Reported measurements

## Pt0.8Ir0.2 (673 K)
Experimental results
linear thermal expansion coefficient: 9.4 10⁻⁶/K

## Co (298 K)
Experimental results
linear thermal expansion coefficient: 13 10⁻⁶/K

## Al (323 K)
Experimental results
linear thermal expansion coefficient: 22.6 10⁻⁶/K

## AlN (ceramic, typical value, package substrate ceramic)
Experimental results
linear thermal expansion coefficient: 4.5 10⁻⁶/K

## SrF2 (293 K)
Experimental results
linear thermal expansion coefficient: 18.4 10⁻⁶/K

## CaF2 (polycrystal, hot-pressed)
Experimental results
linear thermal expansion coefficient: 20 10⁻⁶/K

## Zn (500 K)
Experimental results
linear thermal expansion coefficient: 32.8 10⁻⁶/K

## C (Fd-3m, diamond, 800 K)
Experimental results
linear thermal expansion coefficient: 3.7 10⁻⁶/K

## S
Experimental results
linear thermal expansion coefficient: 74.3 10⁻⁶/K

## ScMgAlO4 (along c, 1073 K)
Experimental results
linear thermal expansion coefficient: 12.2 10⁻⁶/K

## Cu0.48Ni0.52 (constantan, nominal 50%Cu-50%Ni taken as weight percent, 293 K)
Experimental results
linear thermal expansion coefficient: 13.8 10⁻⁶/K

## CaMg0.5AlSi1.5O6 (C2/c, clinopyroxene, mean from room temperature, along a*)
Experimental results
linear thermal expansion coefficient: 6.9 10⁻⁶/K